ScMo₆S₈
Bandgap: 0 eV

MoSe₂
Bandgap: 1.1 eV